Experimental results

Measurements on Ga0.5In0.5P (film, CuPt-ordered, photoluminescence peak energy, CuPt-type ordered, photoluminescence, 4 K) yield a band gap of 1.9 eV.

By experiment, one obtains for CdSiAs2 (I-42d, chalcopyrite, at Γ) a band gap of 1.6 eV.

Measurements on PbI2 (298 K) yield a band gap of 2.3 eV.

Measurements on CdS (film, predominantly hexagonal, chemical bath deposited, as grown, Cd-rich with hydroxide, fine-grained, electrolyte electroabsorption) yield a band gap of 2.4 eV.

By experiment, one obtains for Te (crystalline Te) a band gap of 0.3 eV.

By experiment, one obtains for CuInTe2 (I-42d, chalcopyrite, 300 K) a band gap of 1.0 eV.

By experiment, one obtains for GaAs (direct, high-purity, magneto-optical, 295 K) a band gap of 1.4 eV.

By experiment, one obtains for Tb2O3 a band gap of 3.7 eV.

Measurements on CdS (A valence band to conduction band, approximate, liquid He temperature, 4.2 K) yield a band gap of 2.6 eV.

By experiment, one obtains for AgInSe2 (chalcopyrite) a band gap of 1.2 eV.

Measurements on AlP (F-43m, zincblende, indirect, X valley, 300 K) yield a band gap of 2.5 eV.

By experiment, one obtains for CdTe (direct, 4 K) a band gap of 1.6 eV.

By experiment, one obtains for KTaO3 a band gap of 3.4 eV.

By experiment, one obtains for GaN (P63mc, wurtzite, direct, extrapolated to 0 K, 0 K) a band gap of 3.5 eV.

By experiment, one obtains for CdS (film, cubic) a band gap of 2.4 eV.

Measurements on NiS2 (pyrite) yield a band gap of 0.3 eV.

By experiment, one obtains for TlBr0.3I0.7 a band gap of 2.1 eV.

Measurements on PbTe (at L point, 300 K) yield a band gap of 0.3 eV.

Measurements on CdSe (bulk) yield a band gap of 1.7 eV.

Measurements on PbS (direct, 300 K) yield a band gap of 0.4 eV.

Measurements on SiC (P63mc, 4H) yield a band gap of 3.3 eV.

By experiment, one obtains for SiC (P63mc, 2H (wurtzite), indirect, polarisation average, 298 K) a band gap of 3.3 eV.

Measurements on GaAs (bulk gap) yield a band gap of 1.4 eV.

Measurements on GaN (direct, 0 K) yield a band gap of 3.3 eV.

By experiment, one obtains for EuS (Fm-3m, NaCl type, 4f to 5d(t2g) conduction band) a band gap of 1.6 eV.

By experiment, one obtains for Te (direct, from exponential fit to pressure dependence, photoconductivity) a band gap of 0.3 eV.

By experiment, one obtains for Sn (Fd-3m, gray tin, minimum gap) a band gap of 0.0 eV.

By experiment, one obtains for SiC (P63mc, 4H, indirect, exciton energy gap) a band gap of 3.3 eV.

Measurements on BiTaO4 yield a band gap of 2.7 eV.

By experiment, one obtains for Zn3P2 a band gap of 1.4 eV.

By experiment, one obtains for Si (amorphous, film, solar cell material) a band gap of 1.7 eV.

By experiment, one obtains for Ca3AlSb3 a band gap of 0.7 eV.